When Ba6Dy2Al4O15 (ceramic, about 96% dense ceramic, 298 K) is measured, the longitudinal speed of sound is 4.526 km/s.

Researchers measured Mg2SiO4 (forsterite, along [010]) and found that its longitudinal speed of sound is 7.889 km/s.

Researchers measured Al (isotropic medium value, 298 K) and found that its longitudinal speed of sound is 6.45 km/s.

When NaF (along [100]) is measured, the longitudinal speed of sound is 5.62 km/s.

When Ge (293 K) is measured, the longitudinal speed of sound is 5.18 km/s.

Researchers measured CdSe (P63mc, wurtzite, in the basal plane, 300 K) and found that its longitudinal speed of sound is 3.61 km/s.

Researchers measured (ZrO2)0.88(Y2O3)0.12 (Fm-3m, fluorite, Hill average from single-crystal constants, 298 K) and found that its longitudinal speed of sound is 7.311 km/s.

When Ge (cubic) is measured, the longitudinal speed of sound is 5.4 km/s.